Measured properties

- V (286 to 773 K): linear thermal expansion coefficient (measured) 9.6 10⁻⁶/K
- Ag (250 K): linear thermal expansion coefficient (measured) 18.6 10⁻⁶/K